{"formula": "InSb (acceptor, for Co, 4.2 to 200 K)", "source": "experimental", "defect level above the valence band [meV]": 8}
{"formula": "SiC (P63mc, 4H, acceptor, approximate value, for Al)", "source": "experimental", "defect level above the valence band [meV]": 200}
{"formula": "SiC (R3m, 15R, acceptor, third cubic site, for Al)", "source": "experimental", "defect level above the valence band [meV]": 236}
{"formula": "Si (double acceptor, 0/- level, substitutional, Poole-Frenkel corrected, assuming temperature-independent capture cross section, for Cd)", "source": "experimental", "defect level above the valence band [meV]": 455}
{"formula": "GaAs (acceptor, Be-implanted and annealed, for Be)", "source": "experimental", "defect level above the valence band [meV]": 28}
{"formula": "GaP (acceptor, Ga site, for Zn, 20 K)", "source": "experimental", "defect level above the valence band [meV]": 70}
{"formula": "CdTe (shallow acceptor, Te site, for As)", "source": "experimental", "defect level above the valence band [meV]": 92}
{"formula": "GaN (P63mc, wurtzite, acceptor, Ga site, for Be)", "source": "experimental", "defect level above the valence band [meV]": 250}
{"formula": "Ge (acceptor, substitutional, for Al)", "source": "experimental", "defect level above the valence band [meV]": 10}
{"formula": "Hg0.61Cd0.39Te (film, acceptor, As on Te site, As-implanted MBE film, for As)", "source": "experimental", "defect level above the valence band [meV]": 32}
{"formula": "GaN (acceptor, ion-implanted, approximate, for Ca)", "source": "experimental", "defect level above the valence band [meV]": 169}
{"formula": "InP (acceptor, for Cd)", "source": "experimental", "defect level above the valence band [meV]": 57}
{"formula": "GaN (film, acceptor, as-grown p-type film, for Mg, 298 K)", "source": "experimental", "defect level above the valence band [meV]": 142}
{"formula": "In0.53Ga0.47As (acceptor, for Hg)", "source": "experimental", "defect level above the valence band [meV]": 68}
{"formula": "GaAs (acceptor, As site, optical binding energy, for Sn)", "source": "experimental", "defect level above the valence band [meV]": 171}
{"formula": "ZnSe (acceptor, approximate value, for Au)", "source": "experimental", "defect level above the valence band [meV]": 550}